Values from experiment

Task: give the experimental result for Al2O3 (ceramic, typical engineering ceramic).
Answer: thermal conductivity 25.6 W/(m K)

Q: What thermal conductivity has been measured for Ba (smoothed by polynomial fit in temperature, 298 K)?
A: 18.39 W/(m K).

Q: What thermal conductivity has been measured for Nb (100 K)?
A: 55 W/(m K).

Task: give the experimental result for Pt (1800 K).
Answer: thermal conductivity 97 W/(m K)

Task: give the experimental result for Zr4Al3.
Answer: thermal conductivity 13.9 W/(m K)

Q: What thermal conductivity has been measured for Au0.107Cu0.893 (composition converted from wt%, 273 K)?
A: 90.4 W/(m K).

Q: What thermal conductivity has been measured for BeO (ceramic, 99.25% BeO, about 95% dense, 573 K)?
A: 147 W/(m K).

Task: give the experimental result for CsI (273 K).
Answer: thermal conductivity 1.2 W/(m K)

Q: What thermal conductivity has been measured for Fe (bcc)?
A: 74.9 W/(m K).

Task: give the experimental result for Cu (at STP).
Answer: thermal conductivity 398 W/(m K)

Task: give the experimental result for Gd3Sc2Ga3O12 (Cr-doped).
Answer: thermal conductivity 5.63 W/(m K)

Q: What thermal conductivity has been measured for Cu (293 to 373 K)?
A: 397 W/(m K).